Measured properties

Ni(NO3)2 (298 K) by measurement -> formation enthalpy -430 kJ/mol
KO2 (298 K) by measurement -> formation enthalpy -284 kJ/mol
ZrSi2 (Cmcm, C49, 298 K) by measurement -> formation enthalpy -159 kJ/mol
TiCl2 (C6, 298 K) by measurement -> formation enthalpy -505 kJ/mol
Fe4N (roaldite, 298.15 K) by measurement -> formation enthalpy -11 kJ/mol
NaHSO4 (298 K) by measurement -> formation enthalpy -1120 kJ/mol
ZrSiO4 (298 K) by measurement -> formation enthalpy -2030 kJ/mol
Ga2Se3 (cubic) by measurement -> formation enthalpy -369 kJ/mol
PuO2 by measurement -> formation enthalpy -1050 kJ/mol
CaH2 (orthorhombic, 298 K) by measurement -> formation enthalpy -174 kJ/mol
SnS2 (berndtite, 298 K) by measurement -> formation enthalpy -154 kJ/mol
Al(NO3)3(H2O)9 (P21/c, 298 K) by measurement -> formation enthalpy -3760 kJ/mol
TeI (α, 298.15 K) by measurement -> formation enthalpy -8 kJ/mol
IrS2 (orthorhombic, 298 K) by measurement -> formation enthalpy -133 kJ/mol
Ti2O3 (R-3c, Al2O3 type) by measurement -> formation enthalpy -1540 kJ/mol
KBr (298.15 K) by measurement -> formation enthalpy -394 kJ/mol
Au2P3 (one of two discordant reported values) by measurement -> formation enthalpy -98 kJ/mol
MgF2 by measurement -> formation enthalpy -1090 kJ/mol
Mg3Si2O5(OH)4 (chrysotile, antigorite, 298.15 K) by measurement -> formation enthalpy -4360 kJ/mol
InS by measurement -> formation enthalpy -138 kJ/mol
NbCl5 by measurement -> formation enthalpy -798 kJ/mol
NiBi (hexagonal, 298 K) by measurement -> formation enthalpy -7.7 kJ/mol
Cs4CrO4 (298 K) by measurement -> formation enthalpy -1590 kJ/mol
PbTe (cubic, 298 K) by measurement -> formation enthalpy -69 kJ/mol
Co3N (298 K) by measurement -> formation enthalpy 8.4 kJ/mol
Zr2Si (tetragonal) by measurement -> formation enthalpy -208 kJ/mol
Sm2O3 (cubic, 298 K) by measurement -> formation enthalpy -1830 kJ/mol
P2S5 by measurement -> formation enthalpy -186 kJ/mol
CaO (lime, 298 K) by measurement -> formation enthalpy -634 kJ/mol
Bi2Se3O9 (polycrystal, 298.15 K) by measurement -> formation enthalpy -1400 kJ/mol
NaF (298 K) by measurement -> formation enthalpy -556 kJ/mol
Bi2Se3 by measurement -> formation enthalpy -140 kJ/mol